Experimental results

ZnS (F-43m, sphalerite, 700 K) | measured | hole mobility 5 cm²/(V s)
CdS (298 K) | measured | hole mobility 40 cm²/(V s)